[experimental] Mg2SiO4 (given as specific gravity): density = 3.2 g/cm³